Values from experiment

- CsBr (polycrystal, Hill average computed from single-crystal elastic constants, 80 K): Poisson's ratio (lab-measured) 0.256
- TiB2 (ceramic, 0.8 wt% Ni added, density 4.37 g/cm3, 3.5 um grains): Poisson's ratio (lab-measured) 0.12
- Pd (Fm-3m, fcc): Poisson's ratio (lab-measured) 0.39
- Al2O3 (ceramic, 99.8% purity, 3.92 g/cm3, grain size 6 um): Poisson's ratio (lab-measured) 0.22
- SiC (ceramic, α, sintered with B and C additives, about 98% dense): Poisson's ratio (lab-measured) 0.14
- Cu (99.90% pure): Poisson's ratio (lab-measured) 0.35
- Pb (Fm-3m, fcc, 298 K): Poisson's ratio (lab-measured) 0.44
- Cu (polycrystal, annealed electrolytic copper, 293 K): Poisson's ratio (lab-measured) 0.35
- Mo (isotropic): Poisson's ratio (lab-measured) 0.32
- Mo (Hill average from single-crystal stiffnesses, 180 K): Poisson's ratio (lab-measured) 0.3
- BN (cubic (β)): Poisson's ratio (lab-measured) 0.15
- Ni (hard temper, typical value, 293 K): Poisson's ratio (lab-measured) 0.306
- KF (Fm-3m, rock salt, Hill average of single-crystal constants, 298 K): Poisson's ratio (lab-measured) 0.27
- ZnS (polycrystal, CVD material): Poisson's ratio (lab-measured) 0.27
- BaF2 (polycrystal, cubic, isotropic average from single-crystal data, 293 K): Poisson's ratio (lab-measured) 0.31
- Al (293 K): Poisson's ratio (lab-measured) 0.35
- YbAl2: Poisson's ratio (lab-measured) 0.102
- Ag (fcc, hard drawn): Poisson's ratio (lab-measured) 0.39
- SiC (ceramic, hot-pressed, grade SiC-SC-1RN): Poisson's ratio (lab-measured) 0.154
- Au (form not known): Poisson's ratio (lab-measured) 0.42
- CsCl (polycrystal, cubic, polycrystal average from single-crystal data, 293 K): Poisson's ratio (lab-measured) 0.27
- H2O (ice): Poisson's ratio (lab-measured) 0.325
- CoF2 (P42/mnm, rutile, Hill average from single-crystal elastic constants, 298 K): Poisson's ratio (lab-measured) 0.347
- CaO (polycrystal, 298 K): Poisson's ratio (lab-measured) 0.21
- Pd (polycrystal): Poisson's ratio (lab-measured) 0.393
- Pd80Si20 (amorphous): Poisson's ratio (lab-measured) 0.41
- TeO2: Poisson's ratio (lab-measured) 0.33
- Al (isotropic): Poisson's ratio (lab-measured) 0.345
- CaO (Fm-3m, rock salt, Hill average of single-crystal constants, 298 K): Poisson's ratio (lab-measured) 0.21
- Bi0.5Sb1.5Te3 (polycrystal, melt spun, plasma activated sintered): Poisson's ratio (lab-measured) 0.28
- SiO2 (amorphous, quartz glass): Poisson's ratio (lab-measured) 0.16
- UO2 (Fm-3m, fluorite): Poisson's ratio (lab-measured) 0.302